- CoO (activated, 0.089 eV, drift, 1470 K): hole mobility (experimental) 0.31 cm²/(V s)
- Cs2SnI6 (Fm-3m, 1e+14 carriers per cm³, K2PtCl6 type, p-type, doped with SnI2, Hall, 298 K): hole mobility (experimental) 42 cm²/(V s)
- Si (film, 1e+16 carriers per cm³, p-type, ion-beam sputtered epitaxial film on (100) spinel, 1-2 um thick): hole mobility (experimental) 120 cm²/(V s)
- ZnP2 (P21/c, β, monoclinic): hole mobility (experimental) 20 cm²/(V s)
- C (Fd-3m, film, diamond, CVD film): hole mobility (experimental) 480 cm²/(V s)
- GaSb (purest material, drift, 300 K): hole mobility (experimental) 850 cm²/(V s)
- C (diamond, Hall, 500 K): hole mobility (experimental) 500 cm²/(V s)
- SiC (P63mc, 6H): hole mobility (experimental) 101 cm²/(V s)
- CeFe3CoSb12 (Im-3, polycrystal, 4.4e+21 carriers per cm³, filled skutterudite, Hall, 298 K): hole mobility (experimental) 1.7 cm²/(V s)
- Si (Fd-3m, diamond, intrinsic or unintentionally doped, 300 K): hole mobility (experimental) 500 cm²/(V s)
- Ga0.40In0.60P0.15As0.85 (F-43m, zincblende, p-type, acceptor density 1e17 cm-3, 300 K): hole mobility (experimental) 150 cm²/(V s)
- Si (from conductivity measurements, 300 K): hole mobility (experimental) 505 cm²/(V s)
- InSb (pure material, 300 K): hole mobility (experimental) 1250 cm²/(V s)
- Ge (1.6e+15 carriers per cm³, converted to p-type by heat treatment, 1.68 ohm cm, Hall): hole mobility (experimental) 2440 cm²/(V s)
- AlSb: hole mobility (experimental) 460 cm²/(V s)
- InP (typical bulk value, 298 K): hole mobility (experimental) 150 cm²/(V s)